By experiment, one obtains for SnS (film, orthorhombic, Bi-doped, spray pyrolysis) an optical gap of 1.4 eV.
By experiment, one obtains for HfO2 (film, ALD film, Tauc extrapolation, spectroscopic ellipsometry) an optical gap of 5.6 eV.
By experiment, one obtains for Si (amorphous, film, hydrogenated a-Si:H, plasma-deposited at 250 C, Tauc plot, 298 K) an optical gap of 1.69 eV.
Measurements on Rb2Fe4Se5 (direct, approximate, semiconducting phase of phase-separated crystal, spectroscopic ellipsometry) yield an optical gap of 0.45 eV.